Values from experiment

compound	hyperfine field (lab-measured) [kOe]
Gd (for Gd)	324
EuB6 (powder, for Eu, 4.2 K)	308
Fe3O4 (powder, B site, ferrimagnetic phase in used catalyst, for Fe, 77 K)	466
Fe2.5Mn0.5Si (A,C site, first of three resolved fields, for Fe, 77 K)	200
Fe2B (I4/mcm, Al2Cu type, for Fe)	248
Fe (bcc, implanted dilute Xe impurity, high-field site, two-site analysis, for Xe)	1510
YBa2Cu3O6 (planar Cu(2) site, antiferromagnetic state, approximate, field in ab plane, for Cu, in the basal plane)	80
Ni0.99984Co0.00016 (powder, Co site, dilute Co in Ni, for Co, 298 K)	111
La0.8Sr0.2Mn0.2Fe0.8O3 (powder, Fe3+ sextet, 19% abundance, for Fe, 150 K)	542
Fe0.3Co0.7TiO3 (ilmenite, for Fe, 4.2 K)	95
Fe3B7O13Br (trigonal boracite, site C, for Fe, 17.5 K)	23
Au4V (for Au, 4.2 K)	230
Fe0.952Ni0.048 (kamacite, phase in Chinga meteorite, for Fe, 295 K)	329
Co2MnSn (Heusler, for Sn, 4.2 K)	107
MnTiO3 (II, dilute Fe probe, for Fe, 4.2 K)	85
FeOCl (Pmmn, for Fe, 4.2 K)	441
KFeS2 (for Fe, 77 K)	221
Co2VSn (Fm-3m, Heusler, for Sn, 4.2 K)	9.9
La0.9Ca0.1Cr0.9Sn0.1O3 (perovskite, transferred field at Sn, for Sn, 85 K)	30
Co (for Co)	223
Gd3Fe5O12 (garnet, tetrahedral site, for Fe, 303 K)	397
Gd6Mn23 (for Gd, 4.2 K)	210
Fe16N2 (α'', Fe site, 2nd neighbour of N, for Fe, 293 K)	314
FeF3 (at dilute Sb dopant nuclei, for Sb, 77 K)	110